What is the band gap of CuAlGeSe4? It is approximately 2.25 eV. The band gap in K2FeGe3Se8 amounts to 1.95 eV.